formula, source, refractive index
"KAl2(PO4)2(OH)(H2O)0.5 (at 589 nm, least principal value)", experimental, 1.565
"NH4HCO3 (at 589 nm, teschemacherite, single listed index)", experimental, 1.536
"Nb2O5 (film, at 600 nm)", experimental, 2.33
"Ca3Fe2Si3O12 (Ia-3d, at 589 nm, andradite garnet)", experimental, 1.888
"Al2(PO4)(VO4)(H2O)8 (at 589 nm, schoderite, least principal value)", experimental, 1.56
"(N2H4)2H2GeF6 (at 589 nm, least principal value)", experimental, 1.452
"Na2S2O3(H2O)5 (at 535 nm, greatest principal value)", experimental, 1.5405
"K3Sc(SO4)3 (at 589 nm, monoclinic, greatest principal value)", experimental, 1.535
"SnO2 (P42/mnm, at 653 nm, cassiterite, along c)", experimental, 2.0874
"RbH2PO4 (at 750 nm, tetragonal, along c)", experimental, 1.4754
Pb (red light), experimental, 1.97
"Al2O3 (R-3c, at 589 nm, corundum, ruby, Cr-doped, in the basal plane)", experimental, 1.776